## SnIF (against alpha-Sn, for Sn, 80 K)
Measured results
isomer shift: 1.56 mm/s

## KAu(SCN)4 (relative to Au/Pt source at 4.2 K, for Au, 4.2 K)
Measured results
isomer shift: 1.63 mm/s

## SnF4 (relative to SnO2, for Sn, 77 K)
Measured results
isomer shift: -0.4 mm/s

## Ni0.99Au0.01 (relative to pure Au metal; dilute Au in Ni, quenched from 1173 K, for Au, 16 K)
Measured results
isomer shift: 5 mm/s